SiC (for He, 1073 to 1323 K) by measurement -> diffusion prefactor D0 0.011 cm²/s
Ti (polycrystal, β, high-energy term of two-exponential fit, for Cr, 1243 to 1923 K) by measurement -> diffusion prefactor D0 14 cm²/s
Al (dilute, for Pb) by measurement -> diffusion prefactor D0 50 cm²/s
Tl (P63/mmc, hcp, for Au, along c, 393 to 499 K) by measurement -> diffusion prefactor D0 2e-05 cm²/s
Ta (for O) by measurement -> diffusion prefactor D0 0.015 cm²/s
Ni (chemical diffusion, 0-0.1 wt% C, for C, 1123 to 1373 K) by measurement -> diffusion prefactor D0 0.37 cm²/s
SiO2 (amorphous, film, Ga2O3 vapor source, H2+N2+H2O ambient, for Ga) by measurement -> diffusion prefactor D0 104000 cm²/s
V (bcc, divacancy term of two-exponential fit, for V) by measurement -> diffusion prefactor D0 7.5 cm²/s
Cu (dilute, for Au) by measurement -> diffusion prefactor D0 0.54 cm²/s
HgTe (for Zn, 523 to 623 K) by measurement -> diffusion prefactor D0 5e-08 cm²/s
Cr0.477Ni0.523 (polycrystal, for Ni, 1223 to 1473 K) by measurement -> diffusion prefactor D0 1.7 cm²/s
Be (for Be, along c) by measurement -> diffusion prefactor D0 0.62 cm²/s
Ag (for Au, 923 to 1223 K) by measurement -> diffusion prefactor D0 0.26 cm²/s
Si (for In) by measurement -> diffusion prefactor D0 0.79 cm²/s
Si (for Bi, 1300 to 1600 K) by measurement -> diffusion prefactor D0 1000 cm²/s
Ti (beta, commercial-purity Ti, for Cr, 1198 to 1473 K) by measurement -> diffusion prefactor D0 0.005 cm²/s
V (Im-3m, bcc, for H) by measurement -> diffusion prefactor D0 0.00031 cm²/s
ZnO (for Al) by measurement -> diffusion prefactor D0 0.052 cm²/s
Ni (Fm-3m, fcc, 0.2-0.9 at.% Ti, for Ti, 1373 to 1553 K) by measurement -> diffusion prefactor D0 0.86 cm²/s
Fe (bcc, interstitial solute, for N) by measurement -> diffusion prefactor D0 0.003 cm²/s
Zn (hexagonal, for Zn, along c) by measurement -> diffusion prefactor D0 0.13 cm²/s
Si0.76Ge0.24 (film, relaxed MBE layer, for B, 1073 to 1198 K) by measurement -> diffusion prefactor D0 0.057 cm²/s
Fe0.747Ni0.25Mo0.003 (for Fe, 1273 to 1473 K) by measurement -> diffusion prefactor D0 3.1 cm²/s
TiO2 (P42/mnm, rutile, hydrothermal anneal, about 100 MPa water, for O, along c, 973 to 1373 K) by measurement -> diffusion prefactor D0 2.41e-08 cm²/s